Tl6Pb144As246S516 (incomsartorite) was studied experimentally, and its unit cell equals a = 45.994 Å, b = 7.879 Å, c = 58.672 Å.

Fe2(OH)3Br (botallackite type) was studied experimentally, and its unit cell equals a = 5.747 Å, b = 6.566 Å, c = 5.881 Å.

As measured, HgTlS2 (tetragonal (β)) is found to have a unit cell of a = 12.2 Å, c = 6.6 Å.

Ba3Dy(PO4)3 (I-43d, powder, eulytite) was studied experimentally, and its unit cell equals a = 10.46 Å.

As measured, AlN (P63mc, film, wurtzite, as-grown sputtered 4 um film on sapphire, strained) is found to have a unit cell of c = 4.976 Å.

In2Se3 (β, rhombohedral, defect wurtzite) was studied experimentally, and its unit cell equals a = 4.025 Å.

As measured, Mg0.34Fe0.66Al2(PO4)2(OH)2 (scorzalite, P21/n setting, natural mineral, Mg:Fe from analysis of same locality) is found to have a unit cell of a = 7.15 Å, b = 7.32 Å, c = 7.14 Å.

As measured, GdMg3 (BiF3 type (D03)) is found to have a unit cell of a = 7.31 Å.

Mn(OH)Cl (R-3m, C19 type) was studied experimentally, and its unit cell equals a = 3.47 Å.

As measured, Tl2ZrF6 (orthorhombic) is found to have a unit cell of a = 13.48 Å, b = 11.67 Å, c = 7.7 Å.

Cu2ZnSiTe4 (tetragonal) was studied experimentally, and its unit cell equals c = 11.797 Å.

MgCd (B19) was studied experimentally, and its unit cell equals a = 3.22 Å, b = 5.27 Å, c = 5 Å.

As measured, CsMn0.28Mg0.72Br3 (hexagonal) is found to have a unit cell of a = 7.53 Å, c = 6.452 Å.

As measured, TaS2 (1T, subcell of a superstructure) is found to have a unit cell of a = 3.365 Å, c = 5.897 Å.

Ca1.55Sm0.45MnO4 (orthorhombic) was studied experimentally, and its unit cell equals a = 5.378 Å, b = 5.345 Å, c = 11.77 Å.

Fe0.63Ti0.37 (P63/mmc, MgZn2 type (C14), Fe2Ti phase at 37 at.% Ti) was studied experimentally, and its unit cell equals a = 4.81 Å, c = 7.85 Å.